Values from experiment

- Rh (conductivity, 373 K): resistivity (measured) 6.601 μΩ cm
- Sn (373 K): resistivity (measured) 15.6 μΩ cm
- Bi (at normal temperature, along c): resistivity (measured) 138 μΩ cm
- Os (273 K): resistivity (measured) 8.14 μΩ cm